Laboratory data

When ZnFe2O4 (Fd-3m, normal spinel, bulk, approximate) is measured, the Néel temperature is 10 K.
Researchers measured Mn1.80Co0.20Sb (first-order ferrimagnetic to antiferromagnetic transition on cooling) and found that its Néel temperature is 160 K.
When FeCl2(H2O)2 (monoclinic) is measured, the Néel temperature is 23 K.
When RbFeCl3 is measured, the Néel temperature is 2.5 K.
Researchers measured Sm0.5Ca0.5MnO3 (polycrystal, perovskite, approximate, from a small hump in M-T at 0.01 T; charge order sets in at 277 K) and found that its Néel temperature is 230 K.
Researchers measured MoF3 (distorted ReO3 type) and found that its Néel temperature is 185 K.
When Mn1.85Cr0.15O3 (lower of two transitions) is measured, the Néel temperature is 57 K.
When TbFeO3 (Pnma, Tb sublattice ordering, Fe orders far higher, for Tb) is measured, the Néel temperature is 8.3 K.
Researchers measured Nd2Ir2O7 (Fd-3m, pyrochlore, coincides with metal-insulator transition) and found that its Néel temperature is 37 K.
Researchers measured MnCl2(H2O)4 and found that its Néel temperature is 1.7 K.
When PrSn3 (Pm-3m, AuCu3 type, approximate value) is measured, the Néel temperature is 8.5 K.
Researchers measured CsMnBr3 (P63/mmc, zero field) and found that its Néel temperature is 8.34 K.
Researchers measured CeAg0.5Cu1.5In and found that its Néel temperature is 5.5 K.
When Ce (β (hexagonal, α-La type)) is measured, the Néel temperature is 14 K.
Researchers measured RbMnCl3 and found that its Néel temperature is 91 K.
When Ce3Pd20Si6 (Fm-3m, Cr23C6 type, lower of two transitions, sample dependent) is measured, the Néel temperature is 0.31 K.